compound, source, isomer shift [mm/s]
"UTe3O9 (against Cu(I) source at 80 K, for Te, 80 K)", measured, 0.74
"Fe6(OH)12SO4 (green rust GR2, Fe(III) doublet D3, vs alpha-Fe, for Fe, 78 K)", measured, 0.47
"Fe3O4 (powder, magnetite, against alpha-Fe at room temperature, tetrahedral A site, natural magnetite in granite, for Fe, 298 K)", measured, 0.28
"Ni0.53Fe2.43O4 (spinel, against Fe metal; unresolved sextet of tetrahedral and octahedral Fe3+ with some Fe2+, for Fe, 285 K)", measured, 0.18
"Eu(ClO4)3 (vs EuF3, for Eu)", measured, 0.23
"Nb2Te2O9 (against Cu-matrix source at 80 K, for Te, 80 K)", measured, 0.85
"GaSb (vs CuI; dilute 129I impurity from implanted 129mTe, after laser annealing, probably substitutional site, for I, 4.2 K)", measured, -0.7
"EuCoO3 (powder, vs EuF3, for Eu, 298 K)", measured, 0.727
"Ba0.2La0.8CoO3 (relative to Fe metal; high-energy line, high-spin trivalent site, for Fe, 578 K)", measured, 0.39
"EuSO4 (against Eu3+ in samarium oxide, Eu-151 21.6 keV, for Eu)", measured, -14.5
"ErCoO3 (against K4Fe(CN)6·3H2O, for Fe, 298 K)", measured, 0.73
"Yb (relative to YbAl2, for Yb, 4.2 K)", measured, -0.03
"FeH3(PO4)2(H2O)2.5 (powder, relative to iron metal, for Fe, 300 K)", measured, 0.42
"H4Fe(CN)6 (relative to metallic iron, for Fe, 80 K)", measured, -0.084
"Fe0.958C0.042 (bct martensite, relative to iron; Fe third and fourth neighbours to C, for Fe, 298 K)", measured, 0.01
"FeS2 (pyrite, relative to alpha-iron; mineral in coal sample, for Fe, 298 K)", measured, 0.35
"GdAg0.5In0.5 (dilute 119Sn impurity in host; relative to room-temperature CaSnO3 source, for Sn, 5 K)", measured, 2.06
"SnNb5Se9 (powder, relative to BaSnO3; non-superconducting sample, for Sn, 80 K)", measured, 3.658
"Fe(OH)3 (relative to sodium nitroprusside (SNP), for Fe)", measured, 0.59
"Zn0.15Fe2.85O4 (powder, spinel, relative to alpha-Fe at room temperature, tetrahedral A site, for Fe, 298 K)", measured, 0.3
"Fe6.2Mg0.8Si8O22(OH)2 (amphibole, relative to Fe; octahedral Fe2+, area fraction 0.69, for Fe, 298 K)", measured, 1.16
"IBr (relative to ZnTe, 129I centre shift, for I)", measured, 1.23
"TeO3 (β, 125Te, relative to ZnTe, for Te)", measured, -1.14
"YbAl2 (against TmAl2, 170Yb, for Yb, 4.2 K)", measured, -0.063
"Y2Ru2O7 (pyrochlore, relative to metallic ruthenium, for Ru)", measured, -0.23
"FeGa2O4 (Fd-3m, partly inverse spinel, relative to sodium nitroprusside, Fe2+ on B sites, for Fe)", measured, 1.2
"RbI (129I, relative to ZnTe, for I, 80 K)", measured, -0.43
"Sn(SO4)2 (against BaSnO3 at room temperature, sample at liquid nitrogen temperature, for Sn)", measured, 0.02
"FeF3 (against metallic iron, for Fe, 364 K)", measured, 0.45
"PdMnSb (relative to SnO2 source, for Sb)", measured, -7.5
"CaLaBaCu2.91Fe0.09O7 (P4/mmm, relative to metallic Fe at RT; doublet F/C, Fe at Cu(2) site, for Fe, 298 K)", measured, 0.12
"Sn2BrCl3 (against alpha-Sn, for Sn, 80 K)", measured, 1.94